{"formula": "Gd (0 K)", "source": "measured", "saturation magnetisation [T]": 2.6}
{"formula": "Fe0.40Ni0.15Pt0.45 (P4/mmm, film, L1_0, 298 K)", "source": "measured", "saturation magnetisation [T]": 1.2}
{"formula": "MnAl (P4/mmm, film, τ, L1_0, 30 nm sputtered film on MgO-seeded Si, order parameter 0.94)", "source": "measured", "saturation magnetisation [T]": 0.38}
{"formula": "Co89.8Nb8Fe2.2 (amorphous, film)", "source": "measured", "saturation magnetisation [T]": 1.4}
{"formula": "Y0.4Sm0.7Lu1.3Ca0.6Fe4.4Ge0.6O12 (Ia-3d, film, garnet)", "source": "measured", "saturation magnetisation [T]": 0.084}
{"formula": "Fe2O3 (film, α, low temperature, anomalous ferromagnetic-like sputtered film, antiferromagnetic in bulk)", "source": "measured", "saturation magnetisation [T]": 0.069}
{"formula": "Ni0.548Fe0.452 (saturation induction, technical alloy)", "source": "measured", "saturation magnetisation [T]": 1.5}
{"formula": "Ni0.3Zn0.7Fe2O4 (ceramic, sintered ferrite core)", "source": "measured", "saturation magnetisation [T]": 0.4}
{"formula": "Fe0.923Si0.077 (4 wt% Si, non-oriented)", "source": "measured", "saturation magnetisation [T]": 2}
{"formula": "MnBi (P63/mmc, B8_1)", "source": "measured", "saturation magnetisation [T]": 0.73}
{"formula": "BaZnFe17O27 (W-type hexagonal ferrite, 293 K)", "source": "measured", "saturation magnetisation [T]": 0.48}
{"formula": "Fe75.3Ga21.2Ge3.5 (slow cooled from 1000 C)", "source": "measured", "saturation magnetisation [T]": 1.2}
{"formula": "Fe (Im-3m, bcc, 300 K)", "source": "measured", "saturation magnetisation [T]": 2.1}
{"formula": "Ni70Fe27B3 (film, fcc, electroless-deposited)", "source": "measured", "saturation magnetisation [T]": 1}
{"formula": "Fe0.562Ni0.438", "source": "measured", "saturation magnetisation [T]": 1.6}
{"formula": "Ni (288 K)", "source": "measured", "saturation magnetisation [T]": 0.61}
{"formula": "Fe73.6Al9.9Si16.5 (film)", "source": "measured", "saturation magnetisation [T]": 1.1}
{"formula": "Fe2O3 (powder, γ (maghemite), recording particles, 0.3 x 0.06 um needles)", "source": "measured", "saturation magnetisation [T]": 0.4}
{"formula": "Fe2.99O4 (film, high-field value, approximate, polycrystalline film)", "source": "measured", "saturation magnetisation [T]": 0.62}
{"formula": "Mg0.5Zn0.5Fe2O4 (ceramic)", "source": "measured", "saturation magnetisation [T]": 0.35}
{"formula": "GdCo4 (amorphous, film, unannealed)", "source": "measured", "saturation magnetisation [T]": 0.083}
{"formula": "EuS", "source": "measured", "saturation magnetisation [T]": 1.4}
{"formula": "Tm3Fe5O12 (Ia-3d, garnet, 300 K)", "source": "measured", "saturation magnetisation [T]": 0.14}
{"formula": "Fe3O4 (Fd-3m, film, inverse spinel)", "source": "measured", "saturation magnetisation [T]": 0.5}